Reported measurements

compound	heat capacity (measured) [J/(mol K)]
GeO2 (298 K)	55.81
CdTe (cubic)	50.4
ZnS (sphalerite, 293 K)	45.8
Fe2O3 (298 K)	104.6
Zn2SiO4 (willemite, 298.16 K)	123
W (bcc, 293 K)	23.9
Pb (mean over 0 to 100 °C, 273 to 373 K)	26.9
Sn (I41/amd, β (white), 298 K)	26.99
Al2O3(H2O) (diaspore, 298 K)	106.19
Fe2O3 (298.15 K)	103.75
NaI (298 K)	52.1
NiCl2 (298 K)	78
Be (298 K)	16.35
Ti (α (hcp), 298 K)	25.2
SiC (300 K)	27.6
NaAlSi3O8 (low albite, 298 K)	204.8